Measured properties

composition & method & unit cell \\
\hline
Na0.67NbS2 (powder, α (or η), alkali content x approximately 2/3) & experiment & a = 3.366 Å, c = 14.52 Å \\
Cs2MoO2Cl4 (Fm-3m, K2PtCl6 type) & experiment & a = 10.11 Å \\
BP (cubic) & experiment & a = 4.54 Å \\
Rh2O3 (R-3c, I, corundum, 298 K) & experiment & c = 13.853 Å \\
Nb6Ni16Ge7 (Fm-3m, Mg6Cu16Si7 type) & experiment & a = 11.504 Å \\
K2FeGe3Se8 (monoclinic, 153 K) & experiment & a = 7.409 Å, b = 12.268 Å, c = 34.974 Å \\
(NH4)2Mn(SO4)2(H2O)6 (Tutton salt, monoclinic) & experiment & b = 12.676 Å \\
Rb3UF7 (cubic) & experiment & a = 9.567 Å \\
Sr10(VO4)6Cl2 (P63/m, apatite) & experiment & a = 10.21 Å, c = 7.3 Å \\
LiAlB14 (MgAlB14 type, Imam setting; slightly off-stoichiometric) & experiment & a = 5.847 Å, b = 8.143 Å, c = 10.354 Å \\
La (P63/mmc, hcp, 298 K) & experiment & a = 3.75 Å \\
YBa2(Cu0.97Ni0.03)4O8 (powder, 124 phase, nominal composition) & experiment & a = 3.841 Å, b = 3.872 Å, c = 27.212 Å \\